Laboratory data

Pd (low temperature limit) | experimental | Debye temperature 274 K
Pt (polycrystal, from room-temperature elastic constants, elastic, 298 K) | experimental | Debye temperature 226 K
Cu2GeS3 (high-temperature) | experimental | Debye temperature 254 K
Cr (measured at about half the Debye temperature) | experimental | Debye temperature 630 K
NaF | experimental | Debye temperature 491 K
Kr (solid, low-temperature value) | experimental | Debye temperature 72 K
Cu (fcc) | experimental | Debye temperature 340 K
La0.85Y0.15 (P63/mmc, dhcp) | experimental | Debye temperature 162 K
CdTe (from elastic constants, elastic) | experimental | Debye temperature 162.7 K
ScN | experimental | Debye temperature 721 K
Al (average over temperature range, calorimetric) | experimental | Debye temperature 398 K
Nb (Im-3m, bcc, approximate, calorimetric) | experimental | Debye temperature 275 K
SrF2 (Fm-3m, CaF2 type, elastic) | experimental | Debye temperature 380 K
Li (approximate, rounded value) | experimental | Debye temperature 400 K
Cs | experimental | Debye temperature 39.5 K
RbI (Fm-3m, NaCl structure, near 0 K, elastic, 0 K) | experimental | Debye temperature 107.8 K
Fe (α (bcc), calorimetric, 1 to 4 K) | experimental | Debye temperature 432 K
Fe (mostly from low-temperature calorimetry) | experimental | Debye temperature 470 K
NaBr (from low-temperature T^3 dependence, calorimetric) | experimental | Debye temperature 224 K
NaCl (from elastic constants at ordinary temperatures, elastic) | experimental | Debye temperature 305 K
TaC0.95 (Fm-3m, B1, computed per mole of metal atoms only, calorimetric) | experimental | Debye temperature 489 K
Zn (calorimetric, 1 to 20 K) | experimental | Debye temperature 321 K
Sc (P63/mmc, α (hcp), high purity, electrotransport refined; measured at 1-20 K, calorimetric) | experimental | Debye temperature 346.7 K
CdSnAs2 (from lattice thermal conductivity and specific heat near 4 K) | experimental | Debye temperature 234 K
Se (hexagonal, from specific heat between θ/2 and θ, calorimetric) | experimental | Debye temperature 250 K
CsCl (cubic) | experimental | Debye temperature 175 K
Cd (limit at 0 K, elastic) | experimental | Debye temperature 213.4 K
Ba8Ga16Si30 (from framework atomic displacement parameters, diffraction) | experimental | Debye temperature 387 K
Ca0.1Sr0.9F2 (diffraction) | experimental | Debye temperature 317 K
Co (hex) | experimental | Debye temperature 385 K
LaC1.35 (I-43d, sesquicarbide, Pu2C3 type, calorimetric) | experimental | Debye temperature 318 K
ThNi4Al (polycrystal, Haucke compound, calorimetric) | experimental | Debye temperature 404.5 K